Ag2S (α, indirect, optical absorption, 300 K) was studied experimentally, and its band gap equals 0.85 eV. As measured, PbS (77 K) is found to have a band gap of 0.31 eV. As measured, InAs (zincblende, direct, 0 K) is found to have a band gap of 0.43 eV. As measured, AgGaS2 (bulk) is found to have a band gap of 2.5 eV. ZnAs2 (P21/c, monoclinic) was studied experimentally, and its band gap equals 0.92 eV. As measured, CdS (film, predominantly hexagonal, chemical bath deposited, as grown, Cd-rich with hydroxide, fine-grained, electrolyte electroabsorption) is found to have a band gap of 2.43 eV. As measured, CdSe (film, electrodeposited, photocurrent spectrum) is found to have a band gap of 1.8 eV. GaN (298 K) was studied experimentally, and its band gap equals 3.44 eV. AgSbO3 was studied experimentally, and its band gap equals 2.4 eV. As measured, SnS (optical absorption, 77 K) is found to have a band gap of 1.11 eV. As measured, Bi2S3 is found to have a band gap of 1.28 eV. CuFeS2 (I-42d, chalcopyrite, natural sample, 298 K) was studied experimentally, and its band gap equals 0.6 eV.